CaSiO3 (P21/c, at 589 nm, α, monoclinic S3_3 type, middle principal value) was studied experimentally, and its refractive index equals 1.6307.
As measured, BaSO4 (barite, single value listed for biaxial crystal) is found to have a refractive index of 1.636.
H2O (at 656 nm, hexagonal ice, along c, 270 K) was studied experimentally, and its refractive index equals 1.3086.
PbSbO2Cl (at 671 nm, nadorite, middle principal value) was studied experimentally, and its refractive index equals 2.35.
Pt (at 630 nm, bulk) was studied experimentally, and its refractive index equals 2.16.
BaCe2(CO3)3F2 (P63/mmc, at 589 nm, cordylite, along c) was studied experimentally, and its refractive index equals 1.577.
Li1.9Al10.7O17 (R-3m, film, β''-Al2O3 type, single-crystal film, in the basal plane) was studied experimentally, and its refractive index equals 1.662.
As measured, CaMg(CO3)2 (R-3, at 589 nm, dolomite, natural, analysed, nearly pure, in the basal plane) is found to have a refractive index of 1.6801.
Ba2Na4CeFeNb2Si8O28(H2O)5 (P63/mcm, at 589 nm, ilimaussite, along c) was studied experimentally, and its refractive index equals 1.695.
As measured, Li2Na4Fe2Si12O30 (at 589 nm, emeleusite) is found to have a refractive index of 1.597.
As measured, ZnS (at 360 nm, uniaxial crystal, in the basal plane) is found to have a refractive index of 2.705.
KHSO4 (Pbca, at 589 nm, mercallite, greatest principal value) was studied experimentally, and its refractive index equals 1.491.
KI (at 1770 nm) was studied experimentally, and its refractive index equals 1.6313.
SiO2 (at 546.1 nm, quartz, along c, 291 K) was studied experimentally, and its refractive index equals 1.5553.
As measured, InP (at 193 nm, 298 K) is found to have a refractive index of 1.5.
As measured, BaTiO3 (visible light) is found to have a refractive index of 2.4.
As measured, Fe4(PO4)3(OH)3(H2O)12 (at 589 nm, cacoxenite, Trenic natural mineral, in the basal plane) is found to have a refractive index of 1.58.
MnFe4(PO4)3(OH)5 (Cmcm, at 589 nm, frondelite, natural crystal, Sapucaia, least principal value) was studied experimentally, and its refractive index equals 1.869.
As measured, CaFeSi2O6 (at 589 nm, hedenbergite, least principal value) is found to have a refractive index of 1.731.
CaMn4Si5O14(OH)2(H2O) (P-1, at 589 nm, santaclaraite, middle principal value) was studied experimentally, and its refractive index equals 1.696.
As measured, CaAl2Si2O8 (at 589 nm, anorthite, low-temperature, greatest principal value) is found to have a refractive index of 1.5885.
As measured, MgSO4KCl(H2O)3 (at 589 nm, kainite, anisotropic crystal) is found to have a refractive index of 1.51.
As measured, Na3Co(NO2)6 is found to have a refractive index of 1.787.
MgCaB6O11(H2O)6 (at 589 nm, hydroboracite, greatest principal value) was studied experimentally, and its refractive index equals 1.57.